Laboratory data

Pb0.865Sn0.135Te (Fm-3m, rock-salt, longitudinal) by measurement -> electron mass 0.175 m_e
GaAs (density-of-states, 300 K) by measurement -> electron mass 0.0655 m_e
Si (high purity n-type, longitudinal, 1.26 K) by measurement -> electron mass 0.9163 m_e
PbTe (low temperature, transverse) by measurement -> electron mass 0.028 m_e
AlSb (F-43m, zincblende, n-type, Te-doped, transverse, 300 K) by measurement -> electron mass 0.21 m_e
InSb (approximate, from Fermi level in degenerate n-type at low temperature, nonparabolicity neglected) by measurement -> electron mass 0.016 m_e
GaAs (density-of-states, 300 K) by measurement -> electron mass 0.0635 m_e
In2Te3 (α (ordered, low-temperature), approximate, from transport in intrinsic region) by measurement -> electron mass 0.7 m_e
Pb0.8Sn0.2Te (Fm-3m, NaCl type, longitudinal, 4.2 K) by measurement -> electron mass 0.11 m_e
Bi2Te3 (film, single-crystal film, Bi_Te antisites dominant at surface, surface electron-doped by adsorption, along Γ-K) by measurement -> electron mass 0.46 m_e
GaAs (film, n-type VPE, ND 1.46e14 cm-3, cyclotron mass at 337 um, about 21 kOe, 4.2 K) by measurement -> electron mass 0.06635 m_e
SiC (3C, n-type, longitudinal) by measurement -> electron mass 0.667 m_e
CdS (P63mc, wurtzite, longitudinal) by measurement -> electron mass 0.15 m_e
InAs (averaged value) by measurement -> electron mass 0.023 m_e
Cu2O (polaron mass) by measurement -> electron mass 0.99 m_e
SiC (P63mc, 6H, density-of-states, all six valleys) by measurement -> electron mass 2.34 m_e
GaP (conductivity mass, X minimum) by measurement -> electron mass 0.32 m_e
Ge (298 K) by measurement -> electron mass 0.12 m_e
Cd3P2 (90 K) by measurement -> electron mass 0.048 m_e
Si (transverse, 300 K) by measurement -> electron mass 0.19 m_e
InSb (2.1e+17 carriers per cm³, n-type, mass at Fermi level, nonparabolic band; measured at either 77 or 296 K) by measurement -> electron mass 0.023 m_e
InP (1.1e+16 carriers per cm³, n-type) by measurement -> electron mass 0.073 m_e
Ge (from low-temperature measurements, transverse) by measurement -> electron mass 0.082 m_e
HgTe (F-43m, zincblende, semimetal with inverted bands, 77 K) by measurement -> electron mass 0.029 m_e
PbSe (Fm-3m, rock-salt, band edge, L point, longitudinal) by measurement -> electron mass 0.07 m_e
CuI (F-43m, γ, zincblende) by measurement -> electron mass 0.3 m_e
AlSb (F-43m, zincblende, longitudinal) by measurement -> electron mass 1.8 m_e
Ga0.47In0.53As (300 K) by measurement -> electron mass 0.04 m_e
Si (cyclotron mass, valleys with long axis at 90 degrees, along [110]) by measurement -> electron mass 0.43 m_e
SiC (P63mc, film, 6H, n-type epitaxial layer, along c) by measurement -> electron mass 2 m_e
GaN (P63mc, wurtzite, transport (conductivity) mass, 298 K) by measurement -> electron mass 0.2 m_e
Cd3P2 (P42/nmc, tetragonal) by measurement -> electron mass 0.05 m_e